- MgAl3BSiO9 (grandidierite, natural crystal, 298 K): unit cell (lab-measured) b = 5.763 Å, c = 10.332 Å
- CuGaSe2: unit cell (lab-measured) a = 5.614 Å
- MnO (face-centred cubic): unit cell (lab-measured) a = 4.435 Å
- Ba0.97(Mg2.23Li0.77)(Si2.84Al1.10)O9.90F2.08 (mica-1M): unit cell (lab-measured) a = 5.317 Å, b = 9.209 Å, c = 10.094 Å
- In2Mo6Se6 (P63/m): unit cell (lab-measured) a = 8.88 Å, c = 4.49 Å
- La(Co0.67Nb0.33)O3 (orthorhombic perovskite): unit cell (lab-measured) a = 5.58 Å, b = 5.58 Å, c = 7.89 Å
- Rh(NH3)5Cl3 (orthorhombic): unit cell (lab-measured) a = 13.32 Å, b = 6.71 Å, c = 10.42 Å
- (NH4)3Nb2NBr10 (P4/mnc): unit cell (lab-measured) a = 7.278 Å, c = 19.328 Å
- V (bcc): unit cell (lab-measured) a = 3.027 Å
- SiO2 (P43212, low cristobalite): unit cell (lab-measured) a = 4.97 Å, c = 6.93 Å
- Cd2GeSe4 (hexagonal-rhombohedral): unit cell (lab-measured) c = 36.2 Å
- InP (cubic): unit cell (lab-measured) a = 5.869 Å
- Y3Ni6Al2 (Ce3Ni6Si2 type): unit cell (lab-measured) a = 8.94 Å
- GaAs (F-43m, zinc blende, 300 K): unit cell (lab-measured) a = 5.654 Å
- DyIr3B2 (ErIr3B2 type): unit cell (lab-measured) a = 5.437 Å, b = 9.393 Å, c = 3.106 Å
- ErPr2S4 (I-43d, Th3P4 type): unit cell (lab-measured) a = 8.53 Å
- Mn0.72Co0.28S (Fm-3m, α, quenched from 1150 C): unit cell (lab-measured) a = 5.205 Å
- SrAl4O7 (300 K): unit cell (lab-measured) a = 13.039 Å, b = 9.011 Å, c = 5.536 Å
- Ti2O3 (R-3c, corundum type, 868 K): unit cell (lab-measured) a = 5.125 Å, c = 13.957 Å
- Zr3Ga2 (P4/mbm, U3Si2 type): unit cell (lab-measured) a = 7.349 Å, c = 3.692 Å
- NaCl (fcc, 298 K): unit cell (lab-measured) a = 5.64 Å
- Ba41Cu44O84Cl2 (Im-3m): unit cell (lab-measured) a = 18.27 Å
- Ni3Nb (orthorhombic): unit cell (lab-measured) a = 5.116 Å, b = 4.565 Å, c = 4.258 Å
- RbClO4 (cubic): unit cell (lab-measured) a = 7.716 Å